Laboratory data

Experiment gives In (tetragonal, self-diffusion, for In) an activation energy of diffusion of 0.81 eV.
Experiment gives Si (interstitial diffusion, intrinsic Si, for Cr, 1173 to 1523 K) an activation energy of diffusion of 0.99 eV.